According to lab measurements, BaMgF4 (isothermal, 293 K) has a piezoelectric coefficient e11 of 0.61 C/m².
In the laboratory, SiO2 (α-quartz) shows a piezoelectric coefficient e11 of 0.171 C/m².
In the laboratory, SiO2 (α quartz) shows a piezoelectric coefficient e11 of 0.17 C/m².